As measured, CdTe (F-43m, zincblende) is found to have a refractive index of 2.91.
As measured, Sr4KLiNb10O30 (at 633 nm, tetragonal, in the basal plane) is found to have a refractive index of 2.3.
KMgCl3(H2O)6 (at 589 nm, carnallite, middle principal value, 298 K) was studied experimentally, and its refractive index equals 1.475.
LiB3O5 (Pna21, at 632.8 nm, middle principal value) was studied experimentally, and its refractive index equals 1.6014.
As measured, Fe3(AsO4)2(H2O)8 (C2/m, at 589 nm, parasymplesite, least principal value) is found to have a refractive index of 1.628.
HKMg2B12O21(H2O)9 (C2/c, at 589 nm, kaliborite, middle principal value) was studied experimentally, and its refractive index equals 1.5255.
As measured, AlOOH (boehmite, average index) is found to have a refractive index of 1.66.
SiO2 (at 589 nm, quartz, single value) was studied experimentally, and its refractive index equals 1.549.
Fe2(SO4)3(H2O)7 (at 589 nm, kornelite, artificial crystals, least principal value) was studied experimentally, and its refractive index equals 1.572.
As measured, Au (film, at 135 nm, evaporated) is found to have a refractive index of 1.33.
Bi4Ge3O12 (at 632.8 nm) was studied experimentally, and its refractive index equals 2.1.
SiO2 (amorphous, at 633 nm, fused quartz, isotropic glass) was studied experimentally, and its refractive index equals 1.46.
As measured, K2Mg(SO4)2(H2O)6 (at 589 nm, Tutton's salt, least principal value) is found to have a refractive index of 1.4607.
PbGe4O9 (at 589 nm, otjisumeite, least principal value) was studied experimentally, and its refractive index equals 1.92.
As measured, Al (film, at 600 nm, evaporated on glass, annealed or aged) is found to have a refractive index of 0.97.
As measured, CaSO4(H2O)2 (at 535 nm, gypsum, middle principal value, 285 K) is found to have a refractive index of 1.5255.